Experimental results

## Tl0.4Pb0.5Sn0.2Sr2Ca0.8Y0.2Cu2O7 (zero resistance; nominal composition, oxygen 7-delta)
Experimental results
superconducting temperature: 103 K

## Be22Mo
Experimental results
superconducting temperature: 2.5 K

## Tl2Ba2Ca2Cu3O10 (nominal ideal oxygen content)
Experimental results
superconducting temperature: 125 K

## SN (polymer (SN)x)
Experimental results
superconducting temperature: 0.3 K

## Ga2Ge2U (Pm-3m, AuCu3 type)
Experimental results
superconducting temperature: 0.87 K

## YBa2Cu3O6.45 (orthorhombic, approximate value, oxygen content approximate)
Experimental results
superconducting temperature: 15 K

## Tl2Ba2Ca3Cu4O12 (I4/mmm, Tl2234, nominal composition)
Experimental results
superconducting temperature: 114 K

## YBa2Cu3O7 (orthorhombic, fully oxygenated)
Experimental results
superconducting temperature: 92 K

## V3Ge
Experimental results
superconducting temperature: 6.01 K

## Tl2Ba2CaCu2O8 (oxygen stoichiometry approximate)
Experimental results
superconducting temperature: 108 K

## ErRh4B4 (tetragonal, upper transition, reentrant superconductor)
Experimental results
superconducting temperature: 8.67 K

## (Pb0.75Cu0.25)Sr2(Y0.4Ca0.6)Cu2O7 (film, 1212 tetragonal, onset)
Experimental results
superconducting temperature: 86 K